Measured properties

## KBr (200 g load, along <110>)
Lab-measured results
Knoop hardness: 5.9 kgf/mm²

## SiO2 (quartz)
Lab-measured results
Knoop hardness: 790 kgf/mm²

## NbC ((001) face, along [1-10], 298 K)
Lab-measured results
Knoop hardness: 2420 kgf/mm²

## NbC (Fm-3m, NaCl type, 100 g load, approximate)
Lab-measured results
Knoop hardness: 2000 kgf/mm²